[experimental] Cu47Zr47Al6 (amorphous, bulk metallic glass): Vickers hardness = 580 kgf/mm²
[experimental] Mo2C (P63/mmc, hexagonal close-packed L'3, 100 g load): Vickers hardness = 1610 kgf/mm²
[experimental] CuBiS2 (emplectite, natural mineral, 100 g load, parallel to elongation): Vickers hardness = 191 kgf/mm²
[experimental] Si3N4: Vickers hardness = 3340 kgf/mm²
[experimental] Fe2O3 (R-3c, hematite): Vickers hardness = 1040 kgf/mm²
[experimental] Fe2SiO4 (Pnma, fayalite): Vickers hardness = 820 kgf/mm²
[experimental] MoSi2: Vickers hardness = 1500 kgf/mm²
[experimental] Ru (P63/mmc, hcp, annealed, 298 K): Vickers hardness = 250 kgf/mm²
[experimental] Sc (10 kg load): Vickers hardness = 85 kgf/mm²
[experimental] Ni11As8 (maucherite): Vickers hardness = 704 kgf/mm²
[experimental] SiC (ceramic, pressureless sintered, density 3.1 g/cm3): Vickers hardness = 2800 kgf/mm²
[experimental] Al2O3 (ceramic, at least 99.5% pure, density at least 3.94 g/cm3): Vickers hardness = 2400 kgf/mm²
[experimental] Hf (polycrystal, iodide-process metal): Vickers hardness = 206 kgf/mm²
[experimental] Mo0.407Ta0.593 (186 K): Vickers hardness = 470 kgf/mm²
[experimental] Ni0.772W0.228 (amorphous, film, as electrodeposited, 298 K): Vickers hardness = 752 kgf/mm²
[experimental] Mo0.9636Os0.0364 (411 K): Vickers hardness = 263 kgf/mm²
[experimental] MoSi2 (ceramic, hot-pressed): Vickers hardness = 950 kgf/mm²
[experimental] WC (ceramic, binderless, 100% dense, 130 nm grains): Vickers hardness = 3060 kgf/mm²
[experimental] Ag (polycrystal, annealed, 99.95% pure, 298 K): Vickers hardness = 25 kgf/mm²
[experimental] Ni49Fe29P14B6Si2 (amorphous): Vickers hardness = 792 kgf/mm²
[experimental] Ca10(PO4)6(OH)2 (P63/m, ceramic, hydroxyapatite): Vickers hardness = 600 kgf/mm²
[experimental] Mo0.25V0.25Ti1.5Zr0.5Nb0.5: Vickers hardness = 347 kgf/mm²
[experimental] Fe0.737Si0.166Al0.097 ((110) face): Vickers hardness = 480 kgf/mm²
[experimental] Ga (298 K): Vickers hardness = 6.6 kgf/mm²
[experimental] Al2O3 (ceramic, 99.7% alumina, 5 kg load): Vickers hardness = 1370 kgf/mm²
[experimental] Sn (polycrystal, annealed): Vickers hardness = 9 kgf/mm²
[experimental] Pt0.979W0.021 (annealed at 1200 C): Vickers hardness = 100 kgf/mm²
[experimental] Bi2S3 (bismuthinite, natural mineral, mean of reported values): Vickers hardness = 127 kgf/mm²
[experimental] TaC (microhardness, load-dependent, approximate guide value): Vickers hardness = 1850 kgf/mm²
[experimental] Mo0.973Hf0.027 (300 K): Vickers hardness = 251 kgf/mm²
[experimental] Ir (soft condition): Vickers hardness = 220 kgf/mm²
[experimental] Pt0.912Pd0.088 (5 wt% Pd): Vickers hardness = 70 kgf/mm²